composition	unit cell (experimental)
Ag2O (cubic, 298 K)	a = 4.72 Å
SrTiO3 (polycrystal, perovskite)	a = 3.91 Å
Nd2Ca6Na2(PO4)6F2 (P63/m, apatite)	a = 9.406 Å, c = 6.907 Å
Sr3Sc2O5Fe2As2 (I4/mmm, 32522 type)	a = 4.069 Å, c = 26.876 Å
PtF6 (orthorhombic, low-temperature form)	a = 9.55 Å, b = 8.71 Å, c = 5.03 Å
ScAuSn (F-43m, powder, MgAgAs type)	a = 6.422 Å
Ni2P (P-62m, hP9)	a = 5.864 Å, c = 3.385 Å
Bi1.7Pb0.3Ca2Sr2Cu3O9.9 (powder, Amaa setting)	a = 5.399 Å, b = 5.413 Å, c = 37.13 Å